Laboratory data

By experiment, one obtains for Al2O3 (at 10600 nm) a refractive index of 0.67.